Measured properties

| composition | solid solubility [per cm³], experimental |
|---|---|
| Si (maximum, for Sb, 1523 K) | 7e+19 |
| Si (maximum, for B, 1693 K) | 1e+21 |
| InP (for Fe, 923 K) | 7e+16 |
| Ge (for As, 1073 K) | 2e+20 |